Values from experiment

According to lab measurements, CrSb (NiAs type) has a unit cell of a = 4.13 Å, c = 5.51 Å. According to lab measurements, YBa2(Cu0.91Fe0.09)3O6.1 (tetragonal, quenched from 800 C, nonsuperconducting) has a unit cell of a = 3.874 Å, c = 11.7 Å. According to lab measurements, Tl0.5Pb0.5Sr2CaCu2O7 (P4/mmm, tetragonal) has a unit cell of a = 3.8 Å, c = 12.05 Å. According to lab measurements, Zn1.4Cd0.6SnO4 (Fd-3m, spinel) has a unit cell of a = 8.82 Å. According to lab measurements, Mg (hex) has a unit cell of a = 3.21 Å. According to lab measurements, TiBr4 (Pa-3, cubic) has a unit cell of a = 11.3 Å. According to lab measurements, Ca2Fe2O5 (Pcmn setting) has a unit cell of a = 5.599 Å, b = 14.771 Å, c = 5.429 Å. According to lab measurements, OsAsS (arsenopyrite type, 298 K) has a unit cell of c = 6.01 Å. In the laboratory, ErCu2Ge2 (I4/mmm, CeAl2Ga2 type) shows a unit cell of a = 4.003 Å, c = 10.317 Å. According to lab measurements, PbLu3Nb6Cl15O6 (Pn-3, cubic) has a unit cell of a = 13.833 Å. In the laboratory, K3Ho(SO4)3 (powder, structure type 2, monoclinic) shows a unit cell of a = 9.237 Å, b = 14.71 Å, c = 9.016 Å. According to lab measurements, CaZrO3 (orthorhombic perovskite, monoclinic pseudocell) has a unit cell of a = 4.011 Å, b = 4.005 Å, c = 4.011 Å.